Values from experiment

| compound | activation energy of diffusion [eV], experimental |
|---|---|
| Si (intrinsic, for P) | 3.51 |
| GaSb (component marked (s), for Li, 800 to 930 K) | 1.9 |
| Al2O3 (R-3c, α (corundum), intrinsic, for O) | 6.37 |
| Si (low dopant concentration, for Al) | 3.47 |
| Pb (for Sn) | 1.1361 |
| SiO2 (amorphous, for S) | 2.6 |
| Si (neutral defect component, equilibrium, for P) | 3.66 |
| Fe (Fm-3m, fcc, for Fe) | 2.9444 |
| Y (approximate, same along c and a, for H, 590 to 700 K) | 0.6 |
| SiO2 (quartz, for O) | 2.385 |
| Fe (Im-3m, ferrite, 0.7-3.0 at% Ti, for Ti, 1348 to 1498 K) | 2.5703 |
| AgCl (for Mn) | 1.19 |